Laboratory data

(NH4)2PdCl4 (at 589 nm, along c) | measured | refractive index 1.544
LiInSe2 (at 650 nm, as-grown crystal, n_X, least principal value) | measured | refractive index 2.3818
Ca3Si3O9 (at 589 nm, wollastonite-1T, middle principal value) | measured | refractive index 1.632
Si (at 15000 nm) | measured | refractive index 3.4207
MgSiO3 (at 589 nm, monoclinic pyroxene, least principal value) | measured | refractive index 1.647
Na2ZrSi3O9(H2O)2 (at 589 nm, catapleiite, along c) | measured | refractive index 1.624
Na2Sr3Zr(CO3)6(H2O)3 (P1, at 589 nm, weloganite, middle principal value) | measured | refractive index 1.646
K2CO3 (at 589 nm) | measured | refractive index 1.531